Measured properties

- CoFe2O4 (Fd-3m, spinel, A site, at 0 K, for Fe, 0 K): hyperfine field (measured) 51.1 T
- Yb5Fe2B6 (Fe1 6c site, for Fe, 80 K): hyperfine field (measured) 12.2 T
- Y2Fe14B (16k2 site, for Fe, 298 K): hyperfine field (measured) 28.7 T
- CoGa1.8Fe0.2O4 (Fd-3m, spinel, octahedral B site, mean value, zero applied field, low temperature, for Fe): hyperfine field (measured) 50.5 T
- Y3Fe5O12 (Ia-3d, garnet, octahedral a site, more intense of two a-site components, for Fe, 300 K): hyperfine field (measured) 49 T
- Fe3O4 (magnetite, tetrahedral A site, in fresh-water corrosion layer, for Fe, 295 K): hyperfine field (measured) 49.1 T
- SmCo2Fe2B (2c site, for Fe, 298 K): hyperfine field (measured) 19.17 T
- La2Fe14B (8j1 site, for Fe, 298 K): hyperfine field (measured) 27.6 T
- HgCr2Se4 (anion C site, field negative, 77Se probe, for Se, 77 K): hyperfine field (measured) 5.2 T
- GdFeO3 (powder, perovskite, mechanosynthesised by 12 h ball-milling, unannealed mixture, for Fe, 85 K): hyperfine field (measured) 53.1 T
- TbMn6Sn5.4Ga0.6 (Sn-2c site, moments perpendicular to c, for Sn, 200 K): hyperfine field (measured) 26.73 T
- Co (P63/mmc, hcp, for Co): hyperfine field (measured) 21.8 T
- Fe3O4 (magnetite, lower-field of two sextets, for Fe, 298 K): hyperfine field (measured) 46 T
- FeOOH (Pnma, goethite (α), for Fe, 77 K): hyperfine field (measured) 49.2 T
- Co (low temperature, field negative in sign, for Co): hyperfine field (measured) 23.3 T
- BaFe11MnO19 (hexaferrite, 4f1 site, for Fe, 80 K): hyperfine field (measured) 51.9 T
- FeSn2 (for Sn, 300 K): hyperfine field (measured) 2.6 T